Experimental results

When Y3Fe5O12 (Ia-3d, garnet, tetrahedral site, for Fe, 298 K) is measured, the hyperfine field is 39.2 T.
Researchers measured Fe (dilute impurity in iron host, for Tb) and found that its hyperfine field is 380 T.
When Fe2O3 (R-3c, hematite, hematite component in archaeological furnace lump, possibly impure, for Fe, 298 K) is measured, the hyperfine field is 51.1 T.
Researchers measured Fe2.988O4 (powder, magnetite, octahedral Fe2.5+ site, cation-deficient, for Fe, 573 K) and found that its hyperfine field is 37.3 T.